Experimental results

Q: What formation enthalpy has been measured for NiCl2(H2O)4 (291 K)?
A: -364 kcal/mol.